compound	shear modulus (experimental) [GPa]
MgO (periclase, Hill average from single-crystal moduli, 298 K)	131
LiF (Fm-3m)	45